## MnF2 (rutile type, 298 K)
Measured results
standard entropy: 93 J/(mol K)

## Cu (298.15 K)
Measured results
standard entropy: 33 J/(mol K)

## Ca3Al2(SiO4)3 (Ia-3d, grossular, 298 K)
Measured results
standard entropy: 256 J/(mol K)

## SnO (298 K)
Measured results
standard entropy: 57 J/(mol K)

## BeO (hexagonal)
Measured results
standard entropy: 14 J/(mol K)

## CaSeO3(H2O) (298 K)
Measured results
standard entropy: 169 J/(mol K)

## Tb (hcp, 298 K)
Measured results
standard entropy: 73 J/(mol K)

## SiO2 (crystalline, 298 K)
Measured results
standard entropy: 42 J/(mol K)

## Fe1.042Se (298 K)
Measured results
standard entropy: 72 J/(mol K)

## Ag2SeO3 (298.15 K)
Measured results
standard entropy: 217 J/(mol K)

## FeS (troilite, 298.15 K)
Measured results
standard entropy: 60 J/(mol K)

## PbO (298.15 K)
Measured results
standard entropy: 69 J/(mol K)

## Ni3S2 (heazlewoodite, 298.15 K)
Measured results
standard entropy: 134 J/(mol K)

## S (298 K)
Measured results
standard entropy: 32 J/(mol K)

## KH2AsO4 (298 K)
Measured results
standard entropy: 155 J/(mol K)

## HgI2 (red α, tetragonal)
Measured results
standard entropy: 180 J/(mol K)

## PbI2 (298 K)
Measured results
standard entropy: 175 J/(mol K)

## HfN (298 K)
Measured results
standard entropy: 46 J/(mol K)

## Ni2B (tetragonal, 298 K)
Measured results
standard entropy: 66 J/(mol K)

## Sr(BrO3)2(H2O) (298 K)
Measured results
standard entropy: 280 J/(mol K)

## K2Cr2O7 (298 K)
Measured results
standard entropy: 291 J/(mol K)

## MnCO3 (298.15 K)
Measured results
standard entropy: 100 J/(mol K)

## PbMoO4 (I41/a, wulfenite, 298 K)
Measured results
standard entropy: 166 J/(mol K)

## WO2 (298 K)
Measured results
standard entropy: 51 J/(mol K)